In the laboratory, Cu2Se (α, cubic) shows a band gap of 1.25 eV.
In the laboratory, ZnGeAs2 (thermal gap, extrapolated to 0 K, conductivity, 0 K) shows a band gap of 1.16 eV.